Task: give the experimental result for FeSi2.43 (along [110], 70 K).
Answer: thermal conductivity 16 W/(m K)

Q: What thermal conductivity has been measured for Ni (373 K)?
A: 83 W/(m K).

Q: What thermal conductivity has been measured for Si3N4 (ceramic, HIPed, with Mg, Fe, Al, W additives or impurities)?
A: 33 W/(m K).

Q: What thermal conductivity has been measured for C (Fd-3m, diamond, type IIa, representative values, 298.2 K)?
A: 2320 W/(m K).

Task: give the experimental result for MgAl2O4 (ceramic, 298 K).
Answer: thermal conductivity 20 W/(m K)

Task: give the experimental result for Sn (polycrystal, tetragonal, 298 K).
Answer: thermal conductivity 60 W/(m K)

Q: What thermal conductivity has been measured for CaCO3 (in the basal plane, 83 K)?
A: 17 W/(m K).

Q: What thermal conductivity has been measured for Al (500 K)?
A: 236 W/(m K).

Task: give the experimental result for PbTe (n-type, doped with 0.1 mol% PbI2, 673 K).
Answer: thermal conductivity 2.2 W/(m K)

Task: give the experimental result for Gd (hexagonal).
Answer: thermal conductivity 8.8 W/(m K)

Task: give the experimental result for KNbO3 (orthorhombic).
Answer: thermal conductivity 4 W/(m K)

Task: give the experimental result for Fe (873 K).
Answer: thermal conductivity 41 W/(m K)

Task: give the experimental result for U (100 K).
Answer: thermal conductivity 22 W/(m K)

Q: What thermal conductivity has been measured for InSb (F-43m, zincblende, 298 K)?
A: 17 W/(m K).

Task: give the experimental result for Al (478 K).
Answer: thermal conductivity 225 W/(m K)

Task: give the experimental result for Mg2SiO4 (Pnma, ceramic, forsterite, 1273 K).
Answer: thermal conductivity 2.5 W/(m K)